composition	thermal conductivity (experimental) [W/(m K)]
SiC	230
Au (fcc, 293 K)	312
Pb14Ge28Se58 (amorphous, 298 K)	0.362
Ba2YbAlO5 (approximate value, 298 K)	1.4
Ni (1473 K)	81.9
Be (1000 K)	90.9
Mo (typical value)	140
Pb0.9995In0.0005Te (polycrystal, 4.8e+18 carriers per cm³, total, n-type, spark plasma sintered, 300 K)	2.2